Experimental results

compound & method & bond length [Å] \\
\hline
TaF5 (mean of the 4 short bonds in MF6 octahedra, for Ta-F) & experiment & 1.77 \\
Nd (Im-3m, β, bcc, phase stable above 1135 K, for Nd-Nd) & experiment & 3.58 \\
Ge0.62Si0.38 (amorphous, hydrogenated alloy (a-Ge-Si:H), for Ge-Ge) & experiment & 2.45 \\
Al2SiO5 (Pnma, sillimanite, tetrahedral Al, for Al-O) & experiment & 1.78 \\
BeBr2 (for Be-Br) & experiment & 2.16 \\
SnSe (Fm-3m, NaCl type (B1), for Sn-Se) & experiment & 3.01 \\
AuAgTe4 (sylvanite, two shortest of six distances, for Au-Te) & experiment & 2.67 \\
VSe (NiAs type, for V-Se) & experiment & 2.55 \\
YVO4 (I41/amd, zircon-type, shorter four of eight Y-O bonds, for Y-O) & experiment & 2.29 \\
SmPd3S4 (Pm-3n, powder, NaPt3O4 type, for Pd-S) & experiment & 2.3579 \\
Ho4(Si3O10)(SiO4) (P-1, type B rare-earth disilicate, triclinic, mean in second tetrahedron of Si3O10 chain, for Si-O) & experiment & 1.63 \\
Os (for Os-Os, 293 K) & experiment & 2.6754 \\
Se (P21/c, δ monoclinic (Se8 rings), average, for Se-Se) & experiment & 2.333 \\
Na6Si2Te6 (P21/c, K6Sn2Te6 type, for Si-Te) & experiment & 2.5 \\
Cr(NH3)4F2ClO4 (I41md, cis isomer, for Cl-O) & experiment & 1.4 \\
Pt(NH3)2(NO3)2 (Pbca, cis, for Pt-O) & experiment & 2.01 \\
CdSb (approximate, distorted diamond-like arrangement, for Sb-Sb) & experiment & 2.8 \\
TiP (TiP type, for Ti-P) & experiment & 2.48 \\
KSc(MoO4)2 (P-3m1, for Sc-O) & experiment & 2.01 \\
K2S (for K-S) & experiment & 3.2 \\
Bi2Mo3O12 (powder, ordered defect scheelite, Mo(3)-O(12) bond, for Mo-O) & experiment & 1.74 \\
Ru(NH3)6(BF4)3 (for Ru-N) & experiment & 2.104 \\
LiNbO3 (longer of two Nb-O bonds, for Nb-O) & experiment & 2.11 \\
YBa2Cu3O6.45 (Pmmm, orthorhombic, Cu(1)-O(1) bond, for Cu-O) & experiment & 1.805 \\